formula	unit cell (experimental)
TiSi2	a = 8.25 Å, b = 4.78 Å
MgI2 (P-3m1, CdI2 type (C6))	a = 4.15 Å, c = 6.89 Å
ZnS (P63mc, 4H)	a = 3.81 Å, c = 12.46 Å
SmFCl (P4/nmm, PbFCl type)	a = 4.13 Å, c = 6.99 Å
Cu2CoGeSe4 (orthorhombic)	c = 5.5 Å
MgSiO3 (protoenstatite)	a = 9.25 Å, b = 8.74 Å, c = 5.32 Å
Li0.25Sm0.75Mg0.25Ti0.75O3 (ceramic, orthorhombic perovskite)	a = 5.38 Å, b = 5.51 Å, c = 7.69 Å
KOsF6 (R-3, powder, rhombohedral)	a = 7.49 Å, c = 7.49 Å
Pb9Sb22S42 (zinkenite)	c = 8.62 Å
SbSI (SbSI type)	a = 8.49 Å, c = 10.1 Å
IrMnGa (F-43m, C1_b half-Heusler, 298 K)	a = 6.03 Å
Ta2S2C (R-3m, tetradymite type, high-temperature phase)	a = 3.28 Å, c = 25.62 Å